Experiment gives Li (Im-3m, bcc, adiabatic, 78 K) a bulk modulus of 13 GPa. Experiments find that Re has a bulk modulus of 368 GPa. Experiment gives MgO a bulk modulus of 156 GPa. Experiments find that MgSiO3 (Pnma, bridgmanite, isothermal, K0' = 3.8) has a bulk modulus of 256 GPa. Experiments find that NaCl (Fm-3m, NaCl structure) has a bulk modulus of 23.68 GPa. Experiment gives SiO2 (stishovite, adiabatic, 298 K) a bulk modulus of 293 GPa. Experiments find that Ti2O3 (R-3c, corundum, isothermal) has a bulk modulus of 186 GPa. Experiment gives FeOOH (Pnma, goethite, second-order Birch-Murnaghan fit, K' fixed at 4, 0-32 GPa, 298 K) a bulk modulus of 126 GPa.